Measurements on Zn0.164Cd0.085Ag0.751 (fcc, main ternary interdiffusion coefficient, Ag solvent-fixed frame, for Zn, 873 K) yield a diffusion coefficient of 4.4e-10 cm²/s.

Measurements on FeO (Fe1-xO at 0.85 of melting temperature, oxygen activity 1e-9, for Fe, 1400 K) yield a diffusion coefficient of 2e-07 cm²/s.

Measurements on MgO (ceramic, lattice diffusion, doped 2.65 cation% Fe, pO2 ~1e5 Pa, for Mg, 1623 K) yield a diffusion coefficient of 9e-12 cm²/s.

Measurements on SiO2 (amorphous, for H+, 1273 K) yield a diffusion coefficient of 0.00101 cm²/s.

By experiment, one obtains for Fe (γ, dilute solid solution, for Co, 1373 K) a diffusion coefficient of 3.4e-12 cm²/s.

By experiment, one obtains for NaCl (for I, 973 K) a diffusion coefficient of 4e-09 cm²/s.

By experiment, one obtains for Fe (Fm-3m, γ (fcc), for N, 1373 K) a diffusion coefficient of 3.8e-07 cm²/s.

Measurements on Fe (Im-3m, bcc, for C, 1000 K) yield a diffusion coefficient of 8.7e-07 cm²/s.